Experimental results

composition	unit cell (experimental)
UC0.05N0.95 (Fm-3m, NaCl type)	a = 4.896 Å
SrF2 (300 K)	a = 5.8 Å
CuSe (P63/mmc, klockmannite, 298 K)	a = 14.206 Å, c = 17.25 Å
Ag2CdGeS4 (orthorhombic, Pmn2_1)	a = 8.016 Å
ThGe2 (α)	a = 4.141 Å, c = 14.22 Å
BaLa2S4 (I-43d, Th3P4 type)	a = 8.917 Å
Ru2S2(NH3)10Cl4(H2O)2	a = 11.673 Å, b = 7.216 Å, c = 25.782 Å
Mo3Si (Pm-3n, A15)	a = 4.898 Å
CoGe1.5Se1.5 (rhombohedral, hexagonal setting)	a = 11.73 Å, c = 14.411 Å
Hg0.291Cd0.709	a = 2.97 Å, c = 5.72 Å
HfFe2 (P63/mmc, MgNi2 type (C36))	a = 4.978 Å, c = 16.248 Å
CuCr2Te4 (Fd-3m, spinel)	a = 11.049 Å
ScBi (Fm-3m, NaCl type)	a = 5.954 Å
Ca(Pr0.5Nb0.5)O3 (monoclinic)	a = 4.06 Å, b = 4.05 Å, c = 4.06 Å
SnTe (Fm-3m, rock salt, 300 K)	a = 6.303 Å
KCrF3 (tetragonal perovskite-type)	a = 4.274 Å, c = 4.019 Å
Ti0.75Nb0.25 (polycrystal, bcc, cold-worked 99.9%)	a = 3.29 Å
NaCrS2 (F5_1)	c = 19.57 Å
Tl2Ba2CuO6 (Tl-2201, self-flux grown, nominal oxygen content)	a = 3.85 Å
PON (powder, cristobalite type, 298 K)	a = 4.617 Å, c = 6.996 Å
TlSbSe2 (film, oP8)	a = 4.18 Å, b = 4.5 Å, c = 12 Å
Tl6SeI4 (P4/mnc)	a = 9.18 Å, c = 9.68 Å
PbZrO3 (distorted perovskite, pseudocubic subcell; superstructure cell is 3 times this)	a = 4.13 Å
Pb10(VO4)6F2 (apatite)	a = 10.1 Å